Measured properties

Task: give the experimental result for LiTaO3 (along [001]).
Answer: longitudinal speed of sound 6.2 km/s

Task: give the experimental result for Al2O3 (sapphire).
Answer: longitudinal speed of sound 11 km/s

Q: What longitudinal speed of sound has been measured for Zr0.897Y0.206O2.103 (Fm-3m, fluorite, Hill average of single-crystal elastic constants, 298 K)?
A: 7.4 km/s.

Q: What longitudinal speed of sound has been measured for ErBa2Cu3O6.9 (ceramic, 123, corrected for porosity, at 10 MHz, 80 K)?
A: 4.4 km/s.

Q: What longitudinal speed of sound has been measured for Cr?
A: 6.8 km/s.

Task: give the experimental result for Pd64Fe16P20 (amorphous, 298 K).
Answer: longitudinal speed of sound 4.5 km/s

Q: What longitudinal speed of sound has been measured for Mg2SiO4 (β-phase, isotropic average from elastic moduli, 298 K)?
A: 9.7 km/s.

Q: What longitudinal speed of sound has been measured for CaMg(CO3)2 (dolomite, isotropic polycrystalline average)?
A: 6.9 km/s.